Laboratory data

[measured] K2ThF6 (Fm-3m, C1 type): density = 4.33 g/cm³
[measured] MgSm6Ge2S14 (hexagonal, calculated from lattice parameters): density = 5.087 g/cm³
[measured] Gd2Si2O7 (P43, tetragonal, type A): density = 5.96 g/cm³
[measured] S (beta (monoclinic)): density = 1.958 g/cm³
[measured] CaO (298 K): density = 3.29 g/cm³
[measured] SrF2 (Fm-3m, fluorite, from X-ray cell): density = 4.277 g/cm³
[measured] Na2Ga2GeS6 (orthorhombic, from X-ray cell): density = 2.918 g/cm³
[measured] Cu(NO3)2(H2O)3: density = 2.3 g/cm³